Laboratory data

In the laboratory, MgAl2O4 (Fd-3m, spinel, 80.49 K) shows a thermal conductivity of 58.5 W/(m K). According to lab measurements, C (Fd-3m, diamond, 500 K) has a thermal conductivity of 1300 W/(m K).